Experiments find that Ag (for Pd, 1009 to 1212 K) has an activation energy of diffusion of 238 kJ/mol.
Experiments find that Co0.725Ni0.275 (for Co, 1436 to 1666 K) has an activation energy of diffusion of 270 kJ/mol.